When CdNa4(P3O9)2 (congruent) is measured, the melting point is 968 K.
Researchers measured HI and found that its melting point is 222 K.
Researchers measured CO (solid) and found that its melting point is 68 K.
When NF3 (solid) is measured, the melting point is 66 K.
When H2SeO4 is measured, the melting point is 331 K.
When La (β-cubic) is measured, the melting point is 1190 K.
Researchers measured Sn (α-Sn transforms at 286.4 K, before melting) and found that its melting point is 505 K.
When S (β) is measured, the melting point is 392 K.
Researchers measured SnI4 and found that its melting point is 418 K.
When CaB4O7 is measured, the melting point is 1260 K.
When LaF3 is measured, the melting point is 1800 K.
When Ca3Bi2 is measured, the melting point is 1200 K.
Researchers measured Kr (solid) and found that its melting point is 116 K.
When In2O3 (Sc2O3 type) is measured, the melting point is 2180 K.
When Ir is measured, the melting point is 2720 K.
Researchers measured TeO2 (tetragonal) and found that its melting point is 1010 K.
Researchers measured SrBr2 (rhombic) and found that its melting point is 930 K.
When KH2PO4 (tetragonal) is measured, the melting point is 526 K.
When Au (approximate) is measured, the melting point is 1340 K.
Researchers measured SiI4 and found that its melting point is 395 K.
Researchers measured Cu2ZnSiSe4 and found that its melting point is 1250 K.
Researchers measured CdCsP3O9 and found that its melting point is 996 K.
Researchers measured AsSe and found that its melting point is 573 K.
When Ti4O7 is measured, the melting point is 1950 K.
Researchers measured GaSb (F-43m, sphalerite) and found that its melting point is 980 K.
When YB6 (incongruent) is measured, the melting point is 2870 K.
When CrSi2 is measured, the melting point is 1730 K.
When Ra is measured, the melting point is 978 K.
Researchers measured Sb (gray) and found that its melting point is 904 K.
Researchers measured W (temperature on IPTS-68 scale) and found that its melting point is 3690 K.
When S (β, monoclinic) is measured, the melting point is 392 K.
Researchers measured SiB6 and found that its melting point is 2220 K.